Experimental results

La2SrAl2O7 | lab-measured | Poisson's ratio 0.2
Sn (polycrystal, rod, 291 K) | lab-measured | Poisson's ratio 0.33
Au (Fm-3m, fcc) | lab-measured | Poisson's ratio 0.44
Ni (80 K) | lab-measured | Poisson's ratio 0.29